Laboratory data

- CsCl (300 K): elastic constant C12 (measured) 8.848 GPa
- CO (β, 68 K): elastic constant C12 (measured) 1.15 GPa
- Er (hexagonal, 298 K): elastic constant C12 (measured) 29.4 GPa
- RbCl (150 K): elastic constant C12 (measured) 6.76 GPa
- Cu0.773Zn0.227 (300 K): elastic constant C12 (measured) 107.1 GPa
- Ta (Im-3m, bcc): elastic constant C12 (measured) 160 GPa
- Nb (adiabatic, 298 K): elastic constant C12 (measured) 134 GPa
- ZnSe (cubic, 300 K): elastic constant C12 (measured) 53.9 GPa